{"formula": "Na2Ge2Se5 (congruent)", "source": "experimental", "melting point [°C]": 585}
{"formula": "V3Si (congruent)", "source": "experimental", "melting point [°C]": 1920}
{"formula": "BrF2SbF6", "source": "experimental", "melting point [°C]": 128}
{"formula": "AgSbTe2", "source": "experimental", "melting point [°C]": 556}
{"formula": "VOBr3", "source": "experimental", "melting point [°C]": -59}
{"formula": "ReF5Cl", "source": "experimental", "melting point [°C]": -2}
{"formula": "CaO", "source": "experimental", "melting point [°C]": 2930}
{"formula": "Al (Fm-3m, fcc)", "source": "experimental", "melting point [°C]": 658}
{"formula": "Ti3Cu4 (incongruent, peritectic)", "source": "experimental", "melting point [°C]": 925}
{"formula": "CaSiO3 (pseudowollastonite, congruent)", "source": "experimental", "melting point [°C]": 1540}
{"formula": "CaSiO3 (wollastonite composition)", "source": "experimental", "melting point [°C]": 1540}
{"formula": "RbSr2Br5 (congruent)", "source": "experimental", "melting point [°C]": 570}
{"formula": "RbClO3", "source": "experimental", "melting point [°C]": 342}
{"formula": "BaHg6 (congruent)", "source": "experimental", "melting point [°C]": 410}
{"formula": "FeAl (Pm-3m, CsCl type, incongruent, peritectic)", "source": "experimental", "melting point [°C]": 1260}
{"formula": "Na2CO3(H2O)10 (incongruent)", "source": "experimental", "melting point [°C]": 34}
{"formula": "MgF2 (tetragonal)", "source": "experimental", "melting point [°C]": 1260}
{"formula": "Ni (fcc)", "source": "experimental", "melting point [°C]": 1460}
{"formula": "CdAs2", "source": "experimental", "melting point [°C]": 621}
{"formula": "Cs3AlF6", "source": "experimental", "melting point [°C]": 820}
{"formula": "EuF2 (Fm-3m, fluorite)", "source": "experimental", "melting point [°C]": 1420}
{"formula": "Pt0.908Ru0.092 (solidus)", "source": "experimental", "melting point [°C]": 1780}
{"formula": "OsOF5", "source": "experimental", "melting point [°C]": 60}
{"formula": "AgTlTe2", "source": "experimental", "melting point [°C]": 290}